According to lab measurements, Pb (enthalpy of atomisation at 298 K, not 0 K, 298 K) has a cohesive energy of 195 kJ/mol. According to lab measurements, Ba (sublimation enthalpy to monatomic gas at 0 K, 0 K) has a cohesive energy of 180 kJ/mol. According to lab measurements, Li (Im-3m, β (bcc, A2), enthalpy of atomisation) has a cohesive energy of 159 kJ/mol. According to lab measurements, Ho (atomization enthalpy at 298 K, not 0 K, 298 K) has a cohesive energy of 301 kJ/mol. In the laboratory, Hg (solid, 0 K) shows a cohesive energy of 65 kJ/mol. In the laboratory, Mg (enthalpy of atomisation) shows a cohesive energy of 149 kJ/mol. In the laboratory, Yb (heat of atomisation) shows a cohesive energy of 152 kJ/mol. According to lab measurements, Pb (enthalpy of atomization at 298 K, from standard state, 298 K) has a cohesive energy of 195 kJ/mol. In the laboratory, Mg (hcp, heat of atomization) shows a cohesive energy of 150 kJ/mol. In the laboratory, Ta (atomization enthalpy at 298 K, 298 K) shows a cohesive energy of 782 kJ/mol. According to lab measurements, Pd (enthalpy of sublimation at 25 C, 298 K) has a cohesive energy of 377 kJ/mol. According to lab measurements, Na (enthalpy of atomization at 25 C, 298 K) has a cohesive energy of 108 kJ/mol. In the laboratory, Li (standard enthalpy of atomisation) shows a cohesive energy of 159 kJ/mol. According to lab measurements, Yb (enthalpy of atomization at 298 K, 298 K) has a cohesive energy of 152 kJ/mol. According to lab measurements, Sn (Fd-3m, grey tin (diamond), standard enthalpy of atomisation, 298 K) has a cohesive energy of 304 kJ/mol. In the laboratory, HgSe shows a cohesive energy of 344 kJ/mol.